Values from experiment

composition	unit cell (experimental)
Cu9Al4 (P-43m, cubic)	a = 8.702 Å
K5Ca2Al9Si23O64(H2O)24 (merlinoite)	a = 14.116 Å, b = 14.229 Å, c = 9.946 Å
K2Ca(CO3)2 (R-3m, bütschliite)	a = 5.382 Å, c = 18.156 Å
SnNbS3 (orthorhombic)	b = 5.71 Å
ScBO3 (R-3c, calcite type)	a = 4.759 Å, c = 15.321 Å
ZnSe (cF8)	a = 5.66 Å
CaSnSiO5 (malayaite, synthetic)	a = 7.173 Å, b = 8.876 Å, c = 6.688 Å
Li2S (antifluorite)	a = 5.719 Å
DyGeAl (DyGeAl type)	a = 4.091 Å, b = 10.46 Å, c = 5.902 Å
LiNi0.5Mn1.5O4 (P4332, powder, spinel, P4_332)	a = 8.167 Å
Xe(TeF5O)2	a = 9.83 Å, b = 8.73 Å, c = 12.97 Å
UN2 (Fm-3m, CaF2 type)	a = 5.31 Å
H1.5La2Ti2.5Nb0.5O10 (I4/mmm, powder, Sr4Ti3O10 type)	a = 3.832 Å, c = 27.51 Å
Bi2Sr2Ca2Cu3O10 (ceramic, 2223, Pb partly substituted for Bi, 298 K)	a = 3.822 Å, c = 37.04 Å
Gd2Co2.9Ga0.1 (La2Ni3 type)	a = 5.315 Å, b = 9.613 Å, c = 7.169 Å
Y3Al5O12 (polycrystal, cubic, Sm-doped)	a = 11.976 Å